{"formula": "CdO (fcc, 298 K)", "source": "measured", "standard entropy [J/(mol K)]": 54.8}
{"formula": "CdCl2(H2O) (298 K)", "source": "measured", "standard entropy [J/(mol K)]": 167.8}